## NaBeSi3O7(OH) (eudidymite)
Measured results
unit cell: a = 12.63 Å, b = 7.38 Å, c = 14.02 Å

## Yb3Ni19B10 (298 K)
Measured results
unit cell: a = 13.139 Å, b = 8.676 Å, c = 5.754 Å

## CrS
Measured results
unit cell: a = 3.83 Å, b = 5.91 Å, c = 6.09 Å

## (H3O)Al11O17 (P63/mmc, beta alumina, hydronium-exchanged beta alumina)
Measured results
unit cell: a = 5.596 Å, c = 22.7 Å

## PdS2 (high-pressure orthorhombic, elongated pyrite, quenched from 1450 C and 63 kbar)
Measured results
unit cell: a = 5.51 Å, b = 5.56 Å, c = 7.16 Å

## KCu(CN)2 (monoclinic)
Measured results
unit cell: a = 7.57 Å, b = 7.82 Å, c = 7.45 Å

## Sm2SrAl2O7 (I4/mmm, Ruddlesden-Popper n=2)
Measured results
unit cell: a = 3.716 Å, c = 19.876 Å

## Mo2C (hexagonal close-packed, L'3)
Measured results
unit cell: a = 3.004 Å, c = 4.722 Å